Values from experiment

Task: give the experimental result for Zr (polycrystal, for U, 1173 to 1338 K).
Answer: activation energy of diffusion 127.7 kJ/mol

Q: What activation energy of diffusion has been measured for Fe0.95V0.05 (α, chemical diffusion, for V, 1223 to 1523 K)?
A: 238.4 kJ/mol.

Task: give the experimental result for Be (hcp, for Be, in the basal plane, 836 to 1342 K).
Answer: activation energy of diffusion 157.4 kJ/mol

Q: What activation energy of diffusion has been measured for Fe2O3 (representative literature value, for O)?
A: 330 kJ/mol.